{"formula": "P4S5 (α)", "source": "experimental", "unit cell": "a = 6.412 Å, b = 10.903 Å, c = 6.694 Å"}
{"formula": "Pb9Sb8S21 (semseyite)", "source": "experimental", "unit cell": "c = 24.57 Å"}
{"formula": "LiGdS2 (Fm-3m, NaCl type, disordered cations)", "source": "experimental", "unit cell": "a = 5.53 Å"}
{"formula": "MnS (Fm-3m, α, quenched from 1150 C)", "source": "experimental", "unit cell": "a = 5.226 Å"}
{"formula": "Mo (Im-3m, bcc)", "source": "experimental", "unit cell": "a = 3.145 Å"}
{"formula": "MnSeO4 (α, NiSO4 type)", "source": "experimental", "unit cell": "b = 8.18 Å"}
{"formula": "Au6Hg5 (P63/mcm, hexagonal, in equilibrium with Au3Hg)", "source": "experimental", "unit cell": "a = 6.984 Å, c = 10.151 Å"}
{"formula": "Os2Si3 (orthorhombic Ru2Ge3 type)", "source": "experimental", "unit cell": "b = 8.962 Å"}
{"formula": "MoNiSi (P63/mmc, MgZn2 type)", "source": "experimental", "unit cell": "a = 4.745 Å, c = 7.578 Å"}
{"formula": "CoSc (Pm-3m, CsCl type)", "source": "experimental", "unit cell": "a = 3.16 Å"}
{"formula": "Cd(OH)2 (γ, monoclinic)", "source": "experimental", "unit cell": "a = 5.67 Å, b = 10.25 Å, c = 3.41 Å"}
{"formula": "NaAlSiO4 (high carnegieite, cubic)", "source": "experimental", "unit cell": "a = 7.325 Å"}
{"formula": "SiC (hexagonal, 300 K)", "source": "experimental", "unit cell": "a = 3.086 Å, c = 15.117 Å"}
{"formula": "Ru", "source": "experimental", "unit cell": "a = 2.7 Å, c = 4.27 Å"}
{"formula": "CrP (MnP type, orthorhombic axis corresponding to c of NiAs type)", "source": "experimental", "unit cell": "c = 5.36 Å"}
{"formula": "PbO (powder, β-PbO type, from phase mixture with 2% Ti overall)", "source": "experimental", "unit cell": "a = 5.895 Å, b = 5.493 Å, c = 4.754 Å"}
{"formula": "CaAl12O19 (P63/mmc, magnetoplumbite)", "source": "experimental", "unit cell": "a = 5.547 Å, c = 21.87 Å"}
{"formula": "CdY2S4 (Fd-3m, spinel)", "source": "experimental", "unit cell": "a = 11.19 Å"}
{"formula": "ZnGd2Mn2Ge3O12 (Ia-3d, powder, garnet)", "source": "experimental", "unit cell": "a = 12.427 Å"}
{"formula": "N2H4(H2O) (solid, trigonal)", "source": "experimental", "unit cell": "a = 4.873 Å, c = 10.94 Å"}
{"formula": "YFeZnO4 (R-3m, (1,1)-type)", "source": "experimental", "unit cell": "a = 3.489 Å, c = 25.2 Å"}
{"formula": "GdCuAl (P-62m, ZrNiAl type)", "source": "experimental", "unit cell": "a = 7.078 Å, c = 4.065 Å"}
{"formula": "GaSe (ε)", "source": "experimental", "unit cell": "c = 15.946 Å"}
{"formula": "FeI2 (CdI2 type)", "source": "experimental", "unit cell": "a = 4.048 Å, c = 6.764 Å"}
{"formula": "Na (Im-3m, bcc)", "source": "experimental", "unit cell": "a = 4.22 Å"}
{"formula": "CuGaS2 (I-42d, chalcopyrite)", "source": "experimental", "unit cell": "a = 5.349 Å, c = 10.47 Å"}
{"formula": "Rb2LiEuCl6 (tetragonal elpasolite)", "source": "experimental", "unit cell": "a = 10.404 Å, c = 10.482 Å"}
{"formula": "GdCo4B4 (P42/nmc, 298 K)", "source": "experimental", "unit cell": "a = 5.043 Å, c = 7.049 Å"}
{"formula": "NaMoF6 (powder, cubic, NaSbF6 type)", "source": "experimental", "unit cell": "a = 8.15 Å"}
{"formula": "Bi7Fe2Ti2O17I (powder, orthorhombic Sillén–Aurivillius)", "source": "experimental", "unit cell": "a = 5.492 Å, b = 5.478 Å, c = 26.644 Å"}
{"formula": "GeBi2Te4 (trigonal)", "source": "experimental", "unit cell": "c = 41.293 Å"}
{"formula": "Mn82Si15Al3 (octagonal quasicrystal, period along eightfold axis)", "source": "experimental", "unit cell": "c = 6.2 Å"}